composition, source, superconducting temperature [K]
"Nb3Bi (Pm-3n, A15)", lab-measured, 3
"LuBa2Cu3O7 (film, zero-resistance Tc, c-axis oriented film on (100) SrTiO3)", lab-measured, 90